Experimental results

Task: give the experimental result for WO3 (orthorhombic, phase stable from 310 to 730 C).
Answer: unit cell a = 7.34 Å, b = 7.55 Å, c = 3.86 Å

Task: give the experimental result for NH4NO3 (I (cubic), above 125 C).
Answer: unit cell a = 4.4 Å

Task: give the experimental result for FeOOH (δ).
Answer: unit cell a = 2.94 Å, c = 4.51 Å

Task: give the experimental result for BaGeSe3 (orthorhombic).
Answer: unit cell a = 7.02 Å, b = 14.13 Å, c = 6.05 Å

Q: What unit cell has been measured for Na8(AlSiO4)6(BH4)2 (P-43n, powder, sodalite)?
A: a = 8.92 Å.

Task: give the experimental result for Y3Al5O12 (Ia-3d, garnet, 298 K).
Answer: unit cell a = 12.01 Å

Task: give the experimental result for ZnCdSnO4 (Fd-3m, spinel).
Answer: unit cell a = 8.94 Å

Q: What unit cell has been measured for Ti4O7 (γ, triclinic cell, 298 K)?
A: b = 7.12 Å.

Q: What unit cell has been measured for NH4Cd(PO3OH)(OH)?
A: a = 17.21 Å, b = 5.89 Å, c = 5.11 Å.

Task: give the experimental result for InN.
Answer: unit cell a = 3.54 Å

Q: What unit cell has been measured for HfFe6Ge6 (P6/mmm)?
A: a = 5.04 Å, c = 8.03 Å.

Task: give the experimental result for Rh (Fm-3m, fcc, 298 K).
Answer: unit cell a = 3.8 Å

Q: What unit cell has been measured for K0.25Na0.75NbO3 (powder, orthorhombic)?
A: a = 5.6 Å, b = 3.94 Å, c = 5.64 Å.

Q: What unit cell has been measured for ZrC (fcc, 298 K)?
A: a = 4.7 Å.

Q: What unit cell has been measured for NiSb2 (marcasite, 298 K)?
A: c = 3.84 Å.

Q: What unit cell has been measured for I2 (orthorhombic, A14)?
A: a = 4.8 Å, b = 7.26 Å, c = 9.79 Å.